B4C (at 18500 nm) was studied experimentally, and its refractive index equals 3.19.
As measured, ZnTe (at 1550 nm) is found to have a refractive index of 2.73.
As measured, CaCO3 (R-3c, at 404.7 nm, calcite, along c, 291 K) is found to have a refractive index of 1.4969.
As measured, K2SO4 (at 589 nm, greatest principal value) is found to have a refractive index of 1.498.
As measured, BaNa4Ti2B2Si10O30 (C2/m, at 589 nm, leucosphenite, middle principal value) is found to have a refractive index of 1.661.
FePO4(H2O)2 (at 589 nm, least principal value) was studied experimentally, and its refractive index equals 1.73.
(H3PO4)2(H2O) (P21/c, monoclinic, white light, least principal value, 298 K) was studied experimentally, and its refractive index equals 1.485.
As measured, CaSi6Al2O16(H2O)5 (at 589 nm, heulandite, greatest principal value) is found to have a refractive index of 1.503.
As measured, H3BO3 (P-1, at 589 nm, sassolite, middle principal value) is found to have a refractive index of 1.461.
As measured, MgSiO3 (at 589 nm, enstatite, single listed value) is found to have a refractive index of 1.66.
Cu2(AsO4)(OH) (at 589 nm, olivenite, greatest principal value) was studied experimentally, and its refractive index equals 1.85.
As measured, Rb2PdCl4 (at 589 nm, in the basal plane) is found to have a refractive index of 1.715.